In the laboratory, Al (polycrystal) shows a Poisson's ratio of 0.34. According to lab measurements, CsF (Fm-3m, polycrystal, NaCl structure, Voigt-Reuss-Hill average of single-crystal constants, 298 K) has a Poisson's ratio of 0.32. In the laboratory, (Y2O3)0.995(ThO2)0.005 (ceramic, Y2O3 doped with 0.5 mol% ThO2) shows a Poisson's ratio of 0.3. In the laboratory, Er (derived from other measured elastic data) shows a Poisson's ratio of 0.24.